Laboratory data

Ge (Fd-3m, diamond, 100 K) by measurement -> linear thermal expansion coefficient 2.5 10⁻⁶/K
Nb (polycrystal, 273 to 573 K) by measurement -> linear thermal expansion coefficient 7.5 10⁻⁶/K
Pt0.826Rh0.174 (nominal 90 wt% Pt, 10 wt% Rh, 293 to 1073 K) by measurement -> linear thermal expansion coefficient 9 10⁻⁶/K
YBa2Cu3O7 (orthorhombic, oxygen content 7-delta, along b) by measurement -> linear thermal expansion coefficient 9 10⁻⁶/K